Reported measurements

Ni2MnSn (Fm-3m, Cu2MnAl type) | measured | unit cell a = 6.057 Å
TlSe (I4/mcm, polycrystal, TlSe type) | measured | unit cell a = 8.02 Å, c = 7 Å
Hg0.8Mo0.2Ba2CuO4.4 (powder, 1201) | measured | unit cell a = 3.882 Å, c = 9.378 Å
MgO (Fm-3m, powder, rock salt, 298 K) | measured | unit cell a = 4.216 Å